## C (Fd-3m, film, diamond, heavily boron-doped, polycrystalline CVD thick film, zero resistivity)
Measured results
superconducting temperature: 8.3 K

## Nb35Ta5Ti35Mo15Re10 (bcc)
Measured results
superconducting temperature: 3.4 K

## Al5Nb34Ti25V5Zr31 (Im-3m, bcc)
Measured results
superconducting temperature: 6.2 K

## Bi (amorphous, film, evaporated onto cryogenically cooled substrate, crystallises at 20-30 K)
Measured results
superconducting temperature: 6.1 K

## Rb2CsC60 (fcc, generally onset of transition)
Measured results
superconducting temperature: 31 K

## NdMo6S8 (R-3, Chevrel)
Measured results
superconducting temperature: 3.5 K

## (Bi0.8Pb0.2)2Sr2Ca2Cu3O10 (Fmmm, highest Tc, O10+delta)
Measured results
superconducting temperature: 110 K

## BaPt2Sb2 (CaBe2Ge2 type)
Measured results
superconducting temperature: 1.9 K